Mn (300 K) by measurement -> cohesive energy 67 kcal/mol